Ho2PdSi3 (P6/mmm, AlB2-derived hexagonal, 1.6 K) | experimental | magnetic order antiferromagnetic
NiPtF6 (R-3, LiSbF6 type) | experimental | magnetic order ferromagnetic
NiF2 (canted, weak ferromagnetism) | experimental | magnetic order antiferromagnetic
Nd0.67Ba0.33MnO3 (polycrystal) | experimental | magnetic order ferromagnetic
HoRh2Si2 (k = (0,0,1), moments tilted from c axis) | experimental | magnetic order antiferromagnetic
KNiF3 (cubic perovskite, G-type) | experimental | magnetic order antiferromagnetic
LuVO3 (distorted perovskite, G-type V order, weak ferromagnetic component) | experimental | magnetic order antiferromagnetic
CsNiF3 (P63/mmc, 2H, 3-D order of ferromagnetic chains) | experimental | magnetic order antiferromagnetic